Measured properties

Hf20Nb21Ta20Ti19Zr20 (Im-3m, calorimetric) was studied experimentally, and its Debye temperature equals 212 K.